formula, source, Debye temperature [K]
Ta (bcc), experimental, 236
"UN (Fm-3m, NaCl type, from specific heat at 1.3 to 4.6 K, calorimetric)", experimental, 324
"SnTe (p-type, average over self-doped and Ag-doped samples, calorimetric)", experimental, 147
"Mg (fitted to entropy at T, calorimetric, 300 K)", experimental, 318
"Mg2SiO4 (Pnma, forsterite, elastic)", experimental, 760
"Th (from specific heat at T near half the Debye temperature, calorimetric)", experimental, 140
"CaMoO4 (Hill average from single-crystal elastic constants, elastic, 298 K)", experimental, 432.8
"Co (from data near half the Debye temperature, calorimetric)", experimental, 440
Au (elastic), experimental, 160
"La2O2SO4 (powder, common value for Y, La and Eu compounds, +/-50 K, calorimetric)", experimental, 360
"FeNi3 (approximate value, calorimetric)", experimental, 400
"Ge (Debye fit where cv is half the Dulong-Petit value, calorimetric)", experimental, 360
Cu (elastic), experimental, 329
"Hf (from data near half the Debye temperature, calorimetric)", experimental, 195
Pd (moderate-temperature value), experimental, 275
"NaCl (mostly from very low temperature heat capacity, calorimetric)", experimental, 308